Measured properties

Experiment gives Ag2Se (298 K) a heat capacity of 83.68 J/(mol K).